composition, source, unit cell
"SmSI (R-3m, rhombohedral)", lab-measured, "a = 4.54 Å, c = 32.69 Å"
Co(NH3)5(H2O)Co(CN)6 (S6_1), lab-measured, "a = 10.76 Å, c = 10.87 Å"
YBa2Cu3O7 (orthorhombic 123), lab-measured, "a = 3.82 Å, b = 3.89 Å, c = 11.68 Å"
"Pu3Al (tetragonal SrPb3 type, partially ordered, c/a > 1)", lab-measured, "a = 4.499 Å, c = 4.538 Å"
"Li0.02(K0.5Na0.5)0.98NbO3 (ceramic, orthorhombic perovskite, with 0.5 wt% ZnO sintering aid, Bmm2 setting)", lab-measured, "a = 5.666 Å, b = 3.94 Å, c = 5.634 Å"
Pr3Pb0.1Ga1.6Se7 (hexagonal), lab-measured, "a = 10.373 Å, c = 6.377 Å"
Na5GdGe4O12, lab-measured, "a = 22.781 Å, c = 12.994 Å"
UAs2 (tetragonal), lab-measured, "a = 3.954 Å, c = 8.116 Å"